CaFe2As2 by measurement -> magnetic order antiferromagnetic
FeF3 (R-3c, canted, weak ferromagnetism) by measurement -> magnetic order antiferromagnetic
Rb2CrCl4 (K2NiF4 type) by measurement -> magnetic order ferromagnetic
Fe0.926O (wustite) by measurement -> magnetic order antiferromagnetic